Values from experiment

## Be (P63/mmc, hcp, 273 to 373 K)
Measured results
thermal conductivity: 1.675 W/(cm K)